Si3N4 exhibits a band gap of approximately 5.05 eV. Bi2O2NCN possesses a band gap of 1.8 eV. The valence and conduction bands of HfNCl are separated by 3.5 eV. Mn3AlN has no band gap: it is a metal.